Measurements on K2RuCl5(H2O) (half e2qQ of the excited state, for Ru, 4.2 K) yield a quadrupole splitting of 0.32 mm/s.

By experiment, one obtains for FeF3 (amorphous, film, mean of distribution, paramagnetic state, for Fe, 298 K) a quadrupole splitting of 0.58 mm/s.

Measurements on Fe0.91C0.09 (martensite, Fe without near C neighbours, for Fe, 65 K) yield a quadrupole splitting of 0.01 mm/s.

By experiment, one obtains for FeN0.096 (austenite (fcc), Fe with 1 N neighbour; random-structure fit, for Fe) a quadrupole splitting of 0.29 mm/s.

Measurements on CdAl2Te4 (for Te) yield a quadrupole splitting of 5.6 mm/s.